formula	thermal conductivity (measured) [W/(cm K)]
Al2O3 (film, rhombohedral)	0.34
Mo (2500 K)	0.925
Si (semi-insulating)	1.5
GaAs (300 K)	0.54